Measured properties

formula	density (experimental) [g/cm³]
Zn(HSeO3)2(H2O)4 (experimental density)	2.68
H3BO3 (sassolite, given as specific gravity)	1.49
Sr(Sr0.5Os0.5)O3 (perovskite, from unit-cell volume)	6.486
Ca2B6O11(H2O)5 (colemanite, printed as specific gravity)	2.4
(NO)2XeF8 (Pnma, X-ray density)	3.354
MgF2 (sellaite, specific gravity, natural mineral, 298 K)	3.15
Y (hcp, marked uncertain, 298 K)	4.4
Al2O3 (polycrystal, α, FP fibre, 20 um diameter)	3.95
Si	2.32
KFeSi2O6 (Fe-leucite)	2.695
C (Fd-3m, diamond, natural, 298 K)	3.51
KLiMg2Si4O10F2 (taeniolite)	2.82
Al2SiO5 (kyanite, given as specific gravity)	3.68
Cs4Ge4Se12 (orthorhombic, calculated from X-ray cell)	4.319
LiAlSiO4 (R-3, eucryptite)	2.66
PbWO4	8.52